The band gap of Na₂Ga₂SiS₆ is 3.93 eV.

TaGe1.5Si0.5 is metallic, so its band gap is 0 eV.

How wide is the band gap in Si? It's around 1.12 eV.

ZrSiO₄ is an insulator whose band gap is about 6.5 eV.